| compound | thermal conductivity [W/(m K)], lab-measured |
|---|---|
| Al2O3 (ceramic, sintered, 373 K) | 26 |
| Co0.88Ir0.12Sb3 (Im-3, skutterudite, lattice part) | 2.9 |
| Ni0.889Cr0.111 (nominal binary alloy, composition converted from weight %, 473 K) | 20.8 |
| CaSiO3 (polycrystal, wollastonite, 298 K) | 4.03 |
| Au (370 K) | 312.3 |
| Pt0.779Rh0.221 (13 wt% Rh) | 37 |
| Al (99% pure, 273.15 K) | 209.34 |
| Cu2SnS3 (sample with excess S) | 2.8 |